BeAl2O4 (at 589 nm, chrysoberyl, yellow gem, least principal value) | measured | refractive index 1.7
NaPO3 (amorphous, at 546.06 nm, melt-quenched glass) | measured | refractive index 1.5
Mn (at 668 nm) | measured | refractive index 2.6
CdTe (at 2000 nm) | measured | refractive index 2.7
Rb2Mn(SO4)2(H2O)6 (at 535 nm, middle principal value, 298 K) | measured | refractive index 1.5
ZrO2 (film, evaporated film, representative value) | measured | refractive index 2.1
ZnS | measured | refractive index 2.4
CaF2 (Fm-3m, at 1050 nm, fluorite, 300 K) | measured | refractive index 1.4
Ca0.54Mg1.46Si2O6 (at 589 nm, clinopyroxene, greatest principal value) | measured | refractive index 1.7
(CaO)2(Al2O3)(H2O)8 (at 589 nm, β, in the basal plane) | measured | refractive index 1.5
(NH4)2SO4 (mascagnite) | measured | refractive index 1.5
Zn4Si2O7(OH)2(H2O) (at 589 nm, hemimorphite, yellow light, greatest principal value) | measured | refractive index 1.6
ZnTe (film, at 400 nm, evaporated layer) | measured | refractive index 3.5
SnO2 (film, mean over transparent range 0.35-10 um) | measured | refractive index 1.9
Ca3Si2O7(H2O)3 (at 589 nm, foshallassite, single listed index) | measured | refractive index 1.5
KH2PO4 (at 2000 nm, along c) | measured | refractive index 1.4
CaCO3 (at 1497 nm, along c) | measured | refractive index 1.5
Rb2Fe(SO4)2(H2O)6 (at 431 nm, middle principal value) | measured | refractive index 1.5
NH4H2AsO4 (at 589 nm, tetragonal, along c) | measured | refractive index 1.5
Rh(NH3)3(NO2)3 (second of two listed entries, greatest principal value) | measured | refractive index 1.7
BeAl2O4 (at 589 nm, chrysoberyl, anisotropic crystal) | measured | refractive index 1.8
KBr (at 500 nm) | measured | refractive index 1.6
BiFeO3 (film, at 635 nm, approximate, on quartz, grown at 700 °C) | measured | refractive index 2.6
Al2Si2O5(OH)4 (at 589 nm, dickite, anisotropic crystal) | measured | refractive index 1.6
TiO2 (film, at 600 nm) | measured | refractive index 2.8
Sb2S3 (powder, at 671 nm, isotropic red globules) | measured | refractive index 2.6
Al2O3 (at 589 nm, corundum, greatest principal value) | measured | refractive index 1.8
Na12.4Al12.2Si35.8O96(H2O)18.4 (Ia-3d, powder, at 589 nm, analcite, 298 K) | measured | refractive index 1.5
CuCl (at 589 nm, cubic, 298 K) | measured | refractive index 2
As2S3 (P21/c, at 671 nm, orpiment, greatest principal value) | measured | refractive index 3
Si (at 3000 nm, 293 K) | measured | refractive index 3.4
Al2SiO5 (at 589 nm, sillimanite, single value) | measured | refractive index 1.7